Reported measurements

In the laboratory, MgSiO3 (ilmenite, VRH aggregate from single-crystal moduli, 298 K) shows a bulk modulus of 212 GPa.

In the laboratory, ZrO2 (film, cubic, nanocrystalline, 5-10 nm grains, stabilizer-free, derived from indentation) shows a bulk modulus of 239 GPa.

In the laboratory, SiO2 (α-cristobalite, adiabatic, isotropic average, 298 K) shows a bulk modulus of 16.4 GPa.

In the laboratory, Al shows a bulk modulus of 77.7 GPa.